Reported measurements

As measured, SiO2 (amorphous, fused silica, thickness 0.1 to 0.25 mm) is found to have a breakdown field of 5.4 MV/cm. RbCl (static (DC) field) was studied experimentally, and its breakdown field equals 0.83 MV/cm. As measured, GaN (film, avalanche, pn junction, reduced net doping NaNd/(Na+Nd) 1.5e16 cm-3, along c) is found to have a breakdown field of 2.61 MV/cm. InSb (maximum reported value, 300 K) was studied experimentally, and its breakdown field equals 0.001 MV/cm. Ga2O3 (film, dry thermal oxidation of GaN at 850 C, best reported) was studied experimentally, and its breakdown field equals 3.85 MV/cm. KBr (optical-frequency field, bulk, uncertain up to 50%) was studied experimentally, and its breakdown field equals 5.3 MV/cm. As measured, Al2O3 (ceramic, 99.5% pure, average RMS value at 60 Hz) is found to have a breakdown field of 0.095 MV/cm. As measured, SiC (6H, n-type, doping 1e17 cm-3) is found to have a breakdown field of 3 MV/cm. As measured, GaAs (low doping, below 1e15 cm-3) is found to have a breakdown field of 0.4 MV/cm. As measured, Si3N4 (ceramic) is found to have a breakdown field of 0.2 MV/cm. As measured, SiC (P63mc, 4H, 300 K) is found to have a breakdown field of 3.5 MV/cm. SiO2 (amorphous, film, PECVD oxide on n-type 3C-SiC, MOS capacitor, dry O2 anneal 950 °C) was studied experimentally, and its breakdown field equals 5.9 MV/cm. As measured, Ga2O3 (film, thermally oxidized layer) is found to have a breakdown field of 1 MV/cm. GaAs (at 2940 nm, laser-induced, optical field) was studied experimentally, and its breakdown field equals 0.1 MV/cm. As measured, TiO2 (film) is found to have a breakdown field of 3.2 MV/cm. Al2O3 (bulk alumina) was studied experimentally, and its breakdown field equals 0.134 MV/cm.